Measured properties

composition, source, density [g/cm³]
"NaBe4SbO7 (P63mc, swedenborgite, calculated from X-ray cell)", measured, 4.28
Ag2O2 (293 K), measured, 7.44
"C (graphite, true density)", measured, 2.22
"Ar (solid, solid at the triple point)", measured, 1.621
Fe2(SO4)3 (given as specific gravity), measured, 3.097
CNBr (293 K), measured, 2.015
USi3, measured, 8.15
In (298 K), measured, 7.28
Ca2NaHSi3O9 (pectolite), measured, 2.876
"Cu2GeS3 (tetragonal, low-temperature modification)", measured, 4.46
Mg3(OH)F(SO4)(B(OH)4)2 (sulfoborite), measured, 2.4
PbMoO4 (tetragonal 4/m), measured, 6.95
Ho (hcp), measured, 8.78
"MgCO3 (R-3c, magnesite, specific gravity, commercial pigment or extender grade)", measured, 3
GeO2 (amorphous), measured, 3.647
Re (hcp), measured, 21.03
Na2ZnSiO4 (Pc), measured, 3.4
"Ni (commercial purity, 99.5% Ni, 298 K)", measured, 8.9
Ti (given as specific gravity), measured, 4.5
Pb5Cu2(CO3)(SO4)3(OH)6 (caledonite), measured, 5.8
"FeS2 (Pa-3, pyrite, specific gravity)", measured, 5
"SiO2 (coesite, specific gravity)", measured, 2.93
Pb3O4 (minium), measured, 9
Na2HAsO4(H2O)7, measured, 1.871
"Ca4Al2(OH)12SO4(H2O)6 (R-3, directly measured, not X-ray)", measured, 2.03
"Na4Sn2S6(H2O)14 (triclinic, directly measured)", measured, 1.97
Ag (specific gravity of native mineral), measured, 10.5
"Cu6WSnS8 (kiddcreekite, cubic, calculated from X-ray cell)", measured, 4.934
Al (initial density of shock samples), measured, 2.71
"Ba2CaMgAl2F14 (usovite, measured specific gravity)", measured, 4.18
"Mn(OH)2 (P-3m1, pyrochroite, calculated from X-ray cell)", measured, 3.268
"MgCO3 (R-3c, magnesite, from X-ray cell)", measured, 3.01